[experimental] LiRbF2: melting point = 469 °C
[experimental] BaO: melting point = 2000 °C